compound	transition pressure (measured) [GPa]
KHSO4 (I, to IV, 474.7 K)	0.2
Sn (298 K)	9.4
La (hc stacking, to c (cubic close-packed))	2
ReO3 (to tilted-octahedra structure (compressibility collapse))	0.52